composition & method & unit cell \\
\hline
N2 (P63/mmc, β, hexagonal close-packed) & experiment & a = 4.042 Å, c = 6.601 Å \\
CuAgS (stromeyerite, 298 K) & experiment & a = 4.059 Å, b = 6.617 Å, c = 7.967 Å \\
HfC (Fm-3m, NaCl type) & experiment & a = 4.641 Å \\
TiB2 (P6/mmm, AlB2 type) & experiment & c = 3.227 Å \\
FeSO4(H2O)4 (rozenite) & experiment & a = 5.945 Å, b = 13.59 Å, c = 7.94 Å \\
OsSi2.4 (OsGe2 type) & experiment & a = 8.77 Å, b = 3 Å, c = 7.38 Å \\
LuFeCoO4 (R-3m) & experiment & a = 3.418 Å, c = 25.28 Å \\
CoV (tP30) & experiment & a = 8.9 Å \\
Nd2(SO4)3(H2O)5 (monoclinic C2/c) & experiment & a = 15.702 Å, b = 9.586 Å, c = 10.262 Å \\
Na6Ca2(Al6Si6O24)(SO4)2 (haüyne, 153 K) & experiment & a = 9.11 Å \\
Fe (Im-3m, α, bcc) & experiment & a = 2.863 Å \\
EuTe (Fm-3m, rock salt, bulk) & experiment & a = 6.598 Å \\